V (enthalpy of formation of gaseous atoms, 298 K) | experimental | cohesive energy 123 kcal/mol
Ca (enthalpy of atomisation at 298 K, 298 K) | experimental | cohesive energy 46.04 kcal/mol